Experimental results

compound, source, linear thermal expansion coefficient [10⁻⁶/K]
Cu (600 K), measured, 18.6
"NaH3(SeO3)2 (mean over range starting at the 194 K transition, along principal axis 1 in (010) plane, 193 to 243 K)", measured, -0.6
NaCl (20 K), measured, 0.61
B4C (CVD fiber), measured, 5
"Al2O3 (sapphire, Ti-doped laser crystal)", measured, 5
TiC, measured, 6.4
VC (face-centred cubic), measured, 6.5
TiB2 (hexagonal), measured, 8.2
"Cu (polycrystal, mean)", measured, 16.1
"BeO (polycrystal, 298 to 1273 K)", measured, 9
"PrBaCuCoO5 (double perovskite, oxygen content 5+delta)", measured, 15.2
Al2O3 (along a), measured, 5.2